Mo0.4Nb0.6 (chemical interdiffusion, for Mo, 1673 to 2648 K) | measured | activation energy of diffusion 413.2 kJ/mol
Fe (Fm-3m, γ (fcc), for C, 1173 to 1323 K) | measured | activation energy of diffusion 135 kJ/mol
Zn (for Zn, in the basal plane) | measured | activation energy of diffusion 106 kJ/mol
Mn0.01Zr0.99 (polycrystal, for Zr, 1173 to 1473 K) | measured | activation energy of diffusion 116.7 kJ/mol
Al2O3 (R-3c, corundum, representative literature value, for O, along c) | measured | activation energy of diffusion 600 kJ/mol
HgTe (for Cd, 520 to 620 K) | measured | activation energy of diffusion 66.7 kJ/mol
Ni0.571Cr0.429 (for Ni, 1323 to 1523 K) | measured | activation energy of diffusion 231.1 kJ/mol
Al (0.022 at% Be, for Be, 773 to 908 K) | measured | activation energy of diffusion 168.9 kJ/mol